Measured properties

Q: What thermal conductivity has been measured for BeO (sample density 2.90 g/cm3)?
A: 2.5 W/(cm K).

Task: give the experimental result for C (Fd-3m, film, diamond, early CVD diamond, limited by impurities and defects).
Answer: thermal conductivity 11 W/(cm K)

Q: What thermal conductivity has been measured for CsI (360.7 K)?
A: 0.0095 W/(cm K).

Q: What thermal conductivity has been measured for SnSe (orthorhombic distorted rock-salt, 300 K)?
A: 0.02 W/(cm K).

Q: What thermal conductivity has been measured for NbC (ceramic, hot-pressed, density about 7.62 g/cm3, 2694.3 K)?
A: 0.421 W/(cm K).

Q: What thermal conductivity has been measured for PbS (300 K)?
A: 0.024 W/(cm K).

Q: What thermal conductivity has been measured for Cu (at least 99.9% pure, 800 K)?
A: 3.71 W/(cm K).

Task: give the experimental result for YBa2Cu3O7 (in the basal plane, 90 K).
Answer: thermal conductivity 0.1 W/(cm K)

Q: What thermal conductivity has been measured for InSb (298 K)?
A: 0.166 W/(cm K).

Q: What thermal conductivity has been measured for Cr (purity at least 99.9%, 5 K)?
A: 1.99 W/(cm K).

Q: What thermal conductivity has been measured for ThO2 (Fm-3m, fluorite, 1270 K)?
A: 0.03 W/(cm K).

Q: What thermal conductivity has been measured for Au (99.999+% pure, 600 K)?
A: 3.04 W/(cm K).

Q: What thermal conductivity has been measured for KCl (high purity, zone-refined, 77.1 K)?
A: 0.395 W/(cm K).

Q: What thermal conductivity has been measured for B (R-3m, beta-rhombohedral, approximate maximum, sample with 0.1% carbon and dislocations, 50 K)?
A: 3 W/(cm K).

Q: What thermal conductivity has been measured for Cd (purity at least 99.9%, 1 K)?
A: 48.7 W/(cm K).

Task: give the experimental result for Zn (293 K).
Answer: thermal conductivity 1.1 W/(cm K)

Q: What thermal conductivity has been measured for ZrO2 (ceramic, 8-10% porosity, slip-cast and fired, 1569.2 K)?
A: 0.0206 W/(cm K).

Task: give the experimental result for Mg (at least 99.9% pure, 6 K).
Answer: thermal conductivity 7.6 W/(cm K)

Q: What thermal conductivity has been measured for LiH (Fm-3m, rocksalt, 298 K)?
A: 0.15 W/(cm K).

Task: give the experimental result for CoSb3 (2.2e+17 carriers per cm³, skutterudite, undoped, n-type, 298 K).
Answer: thermal conductivity 0.052 W/(cm K)

Task: give the experimental result for NaF (undeformed, dislocation density 3e5 cm-2, 80.5 K).
Answer: thermal conductivity 1.51 W/(cm K)

Task: give the experimental result for Hg (solid, along c).
Answer: thermal conductivity 0.399 W/(cm K)

Q: What thermal conductivity has been measured for Mo (purity at least 99.9%, 2000 K)?
A: 0.88 W/(cm K).

Q: What thermal conductivity has been measured for AlSb (approximate)?
A: 0.5 W/(cm K).